Reported measurements

Zr (323 K) by measurement -> thermal conductivity 20.5 W/(m K)
TlBr0.42I0.58 (Pm-3m, CsCl type) by measurement -> thermal conductivity 0.544 W/(m K)
Ti by measurement -> thermal conductivity 19.9 W/(m K)
SiO2 (along c, 80 K) by measurement -> thermal conductivity 60 W/(m K)
Pt0.899Ir0.101 (273 K) by measurement -> thermal conductivity 31 W/(m K)
Nb (298 K) by measurement -> thermal conductivity 52.4 W/(m K)
MgO (ceramic, 293 K) by measurement -> thermal conductivity 46 W/(m K)
BeO (ceramic, 99.5% pure, 533 K) by measurement -> thermal conductivity 112 W/(m K)
Si3N4 (ceramic, sintered with YF3-MgO additives, annealed at 1850 C) by measurement -> thermal conductivity 75 W/(m K)
Pb (293 K) by measurement -> thermal conductivity 34.62 W/(m K)
I (provisional value, 300 K) by measurement -> thermal conductivity 0.449 W/(m K)
Pt (99.99+% pure, 300 K) by measurement -> thermal conductivity 72 W/(m K)
U (473 K) by measurement -> thermal conductivity 31 W/(m K)
Ce (600 K) by measurement -> thermal conductivity 16.5 W/(m K)
Ag (298 K) by measurement -> thermal conductivity 421 W/(m K)
CaCO3 (ceramic, calcite, 298 K) by measurement -> thermal conductivity 4.5 W/(m K)